Measured properties

compound, source, linear thermal expansion coefficient [10⁻⁶/K]
"SnS (α, average over axes, 300 K)", lab-measured, 14.1
"LiAlSi5O12 (polycrystal, 293 to 1073 K)", lab-measured, 0.6
"Zn (hexagonal, in the basal plane, 150 K)", lab-measured, 8
"Al (98.8-99.6% Al, smoothed data, 273 to 373 K)", lab-measured, 23.8
"Zn (polycrystal, rolled commercial sheet)", lab-measured, 31.3
YBa2Cu3O7 (mean up to 1000 C; oxygen-deficient O7-y), lab-measured, 16.9
"Bi (R-3m, α-As type)", lab-measured, 13.4
ThO2 (298 to 773 K), lab-measured, 8.63
"LiSrAlF6 (P-31c, colquiriite, Cr3+-doped, along c)", lab-measured, -10
"Be (fibre, 373 K)", lab-measured, 12
"BaZrO3 (mean, 298 to 1273 K)", lab-measured, 8.5
ZrC, lab-measured, 7.6
"AlN (ceramic, 298 to 473 K)", lab-measured, 3.9
"NH4H2AsO4 (along a, 293 K)", lab-measured, 18.6
TiC (293 K), lab-measured, 5.6
"C (diamond, 273 to 373 K)", lab-measured, 1.18
"Al2O3 (R-3c, ceramic, α, 99.9% pure, grain size 1-6 um, density 3.96 g/cm3, 298 to 673 K)", lab-measured, 7.4
"Zn (in the basal plane, 500 K)", lab-measured, 17.7
"Al2O3 (R-3c, ceramic, α (corundum), 99.5% Al2O3 ceramic, 298 to 1073 K)", lab-measured, 7.6
"ZrSiO4 (along c, 298 to 773 K)", lab-measured, 6
"C (Fd-3m, diamond, from polynomial fit to data, 273 K)", lab-measured, 0.87
SiO2 (silicon oxide fibre), lab-measured, 0.55
ThS (273 to 373 K), lab-measured, 9.2
"KH2PO4 (along c, 293 K)", lab-measured, 44.4